{"formula": "GaAs0.375P0.625 (polycrystal, at 780 nm, Se- or Te-doped, n~1e18 cm-3, 300 K)", "source": "experimental", "refractive index": 3.35}
{"formula": "K2OsO2Cl4 (I4/mmm, at 589.3 nm, tetragonal, along c)", "source": "experimental", "refractive index": 1.665}
{"formula": "KAlSi2O6 (at 589 nm, leucite, mean refractive index)", "source": "experimental", "refractive index": 1.51}
{"formula": "BaV2O2(PO4)2(H2O)4 (at 589 nm, least principal value)", "source": "experimental", "refractive index": 1.715}
{"formula": "Al2SiO5 (at 589 nm, kyanite (disthene), greatest principal value)", "source": "experimental", "refractive index": 1.729}
{"formula": "SiO2 (amorphous, film, average over film preparations)", "source": "experimental", "refractive index": 1.46}
{"formula": "SiC (P63mc, at 691 nm, 6H, in the basal plane)", "source": "experimental", "refractive index": 2.6243}
{"formula": "Na2HAsO4(H2O)12", "source": "experimental", "refractive index": 1.445}